Reported measurements

- UO2 (atomization enthalpy at 298 K, from measured heats, 298 K): cohesive energy (measured) 7.16 eV per atom
- Dy (heat of sublimation at 298 K, 298 K): cohesive energy (measured) 2.89 eV per atom
- Cu (sublimation energy): cohesive energy (measured) 3.53 eV per atom
- NaCl: cohesive energy (measured) 3.25 eV per atom
- ZrN (Fm-3m, NaCl type): cohesive energy (measured) 7.25 eV per atom
- Br (solid, at 298.15 K or the melting point, whichever is lower): cohesive energy (measured) 1.22 eV per atom
- B (sublimation energy): cohesive energy (measured) 5.92 eV per atom
- Rb (heat of sublimation): cohesive energy (measured) 0.89 eV per atom